Laboratory data

SiC (R3m, 15R) | lab-measured | spin-orbit splitting of the valence band 7 meV
ZnTe (F-43m, zincblende) | lab-measured | spin-orbit splitting of the valence band 900 meV
GaN (P63mc, wurtzite) | lab-measured | spin-orbit splitting of the valence band 16.5 meV
GaP | lab-measured | spin-orbit splitting of the valence band 94 meV